Experimental results

Task: give the experimental result for Li0.80Zr1.80Ta0.20(PO4)3 (for Li).
Answer: activation energy of ionic conduction 0.43 eV

Task: give the experimental result for NH4H2PO4 (extrinsic, CrO4-doped, for H).
Answer: activation energy of ionic conduction 0.59 eV

Task: give the experimental result for KCl (intrinsic, vacancy contribution, for K).
Answer: activation energy of ionic conduction 1.92 eV

Task: give the experimental result for LiCl (polycrystal, low-temperature region, 303 to 623 K).
Answer: activation energy of ionic conduction 0.59 eV